Experimental results

Sn (conductivity, 293 K) | measured | resistivity 12 μΩ cm
Cu (drawn, 291 K) | measured | resistivity 1.78 μΩ cm
Co (99.95% pure, 298 K) | measured | resistivity 6.3 μΩ cm
Er (at normal temperature, along a) | measured | resistivity 87.6 μΩ cm
Fe0.942Si0.058 (polycrystal, 3 wt% Si, 25 um ribbon) | measured | resistivity 50 μΩ cm
Cr (ideal, residual resistivity subtracted, 273 K) | measured | resistivity 12.1 μΩ cm
Cu (overhead line conductor wire) | measured | resistivity 1.79 μΩ cm
Ti2SC (MAX phase, residual resistivity ratio 2.3, 300 K) | measured | resistivity 52 μΩ cm
Hg (solid, along a, 227.7 K) | measured | resistivity 23.5 μΩ cm
TiO (Fm-3m, B1, 298 K) | measured | resistivity 285 μΩ cm
Cd (conductivity, wire, 373 K) | measured | resistivity 9.823 μΩ cm
Cu0.951Zn0.049 (Fm-3m, α (fcc)) | measured | resistivity 3.1 μΩ cm
Li (ideal, residual resistivity subtracted, 250 K) | measured | resistivity 7.613 μΩ cm
Ta (293 K) | measured | resistivity 12.95 μΩ cm
Ga (orthorhombic (mmm), along c, 298 K) | measured | resistivity 50.5 μΩ cm
W (500 K) | measured | resistivity 10.34 μΩ cm
W0.752Re0.248 (1773 K) | measured | resistivity 68.5 μΩ cm
Cu0.805Zn0.195 (polycrystal, 80 wt% Cu, 293 K) | measured | resistivity 5.19 μΩ cm
In2Bi (hexagonal, 300 K) | measured | resistivity 70 μΩ cm
Mo (293 K) | measured | resistivity 5.32 μΩ cm
WB (Cmcm, β, orthorhombic Bf CrB-type) | measured | resistivity 25 μΩ cm
Al (99.5% purity, soft, 293 K) | measured | resistivity 2.65 μΩ cm
Cu (polycrystal, 100 K) | measured | resistivity 0.348 μΩ cm
Au0.028Ag0.972 (100 K) | measured | resistivity 1.44 μΩ cm